Experimental results

formula, source, thermal conductivity [W/(m K)]
"Pb0.999In0.001Te0.999I0.001 (polycrystal, n-type, spark plasma sintered, total, 300 K)", measured, 2.5
"LiSrAlF6 (Cr-doped laser crystal, along c, 298 K)", measured, 3.3
"CaF2 (crystal with cracks, 273 K)", measured, 10.3
"Cr3C2 (ceramic, orthorhombic)", measured, 19
"SiC (ceramic, dense, with sintering aid, 298 K)", measured, 270
Cu (298 K), measured, 425
"C (monolayer, graphene, monolayer supported on SiO2, in the basal plane)", measured, 600
"ThO2 (ceramic, corrected to zero porosity, 1273 K)", measured, 3.05
"BeO (ceramic, pore-free)", measured, 208.8
"Sn (I41/amd, β (white tin, body-centred tetragonal), 373 K)", measured, 60.7
Tl (77 K), measured, 58
"Al2O3 (sapphire, 273 K)", measured, 52
"Co0.92Ni0.08SbS (polycrystal, lattice part, nanostructured, 298 K)", measured, 5
"Cu2Se (approximate, at the alpha-beta transition near 400 K, 400 K)", measured, 0.2
"ZrSiO4 (ceramic, zircon, 1073 K)", measured, 4.2
"CaTiO3 (ceramic, 2.2% porosity, 1250 K)", measured, 2.2
"YBa2Cu3O7 (oxygen content 7-y, 300 K)", measured, 4
CoSi (293 K), measured, 20.6
"BN (hexagonal, pyrolytic, along c)", measured, 1.3
Mn (complex cubic), measured, 7.8
"YBa2Cu3O6.9 (ceramic, orthorhombic, sintered, about 85% dense)", measured, 2.67
"MgO (Fm-3m, periclase, 373 K)", measured, 34.33
"FeCO3 (siderite, 293 K)", measured, 3.01
"SiC (whisker, typical value)", measured, 100